Measured properties

formula	band gap (experimental) [eV]
GaP0.85As0.15 (polycrystal, indirect, photovoltaic and luminescence)	2.12
Al2O3 (film)	6.65
TiO2 (I41/amd, anatase, approximate value)	3.3
GaAs (F-43m, zincblende, 300 K)	1.43
GaAs (extrapolated to 0 K from temperature-dependence fit, 0 K)	1.52
In0.49Ga0.51P	1.89
CdTe (approximate, low-temperature context)	1.6
GaN0.005As0.915Sb0.08 (film, approximate value, HBT base layer)	1.2